Values from experiment

According to lab measurements, SrF2 (Fm-3m, fluorite, for F) has a Frenkel pair formation energy of 2.4 eV.